Values from experiment

formula	standard entropy (experimental) [J/(mol K)]
Se (standard state, labelled solid (α), 298.15 K)	42.442
Hf (298 K)	44
KOH (298 K)	78.91
TiBr4 (298 K)	241
Nb (298.15 K)	36.46
PbTiO3 (macedonite, 298.15 K)	111.9
TlCl3 (298 K)	152
NiCl2 (298 K)	97.4
TaC (298.15 K)	42.373
FeTiO3 (ilmenite, 298 K)	108.6
SiO2 (cristobalite, 298 K)	43.4
AsS (realgar (α), 298 K)	62.9
Al6Si2O13 (298 K)	274.89
CoSO4 (298 K)	113
UO3 (γ, orthorhombic, 298 K)	96.11
Eu (298.15 K)	77.82
ZnS (298 K)	57.7
Ca (Fm-3m, fcc (A1), 298 K)	41.62
CsBr (298 K)	117
Y2O3 (298 K)	99.16
PbCl2	138
PbO2 (298.15 K)	68.6
AgCl (298 K)	96.25
Pb3(PO4)2 (298.15 K)	353.2
CuS (covellite, 298.15 K)	67.4
W5Si3 (tetragonal, 298 K)	229.7
ZnS (298 K)	57.7
Ti (hexagonal)	31
SiO2 (α-cristobalite, 298.15 K)	43.4
Se (black, 298 K)	42
Mo (298 K)	28.56
ZrO2 (298 K)	50.4